CsBa2SnS4Cl
Band gap: 2.6 eV

Cs3Sb
Band gap: 1.6 eV